formula, source, thermal conductivity [W/(m K)]
Ag (800 K), experimental, 389
"SiO2 (α-quartz, in the basal plane, 500 K)", experimental, 3.9